Experimental results

| composition | density [g/cm³], measured |
|---|---|
| AgCN (R3m, trigonal) | 4.1 |
| Ho3Fe5O12 (Ia-3d, garnet) | 6.8 |
| ZnAl2O4 (cubic) | 4.6 |
| Al3Ni2 (P-3m1, hexagonal) | 4.8 |